Measured properties

| composition | core-level binding energy [eV], lab-measured |
|---|---|
| W (5p1/2, for W) | 46.5 |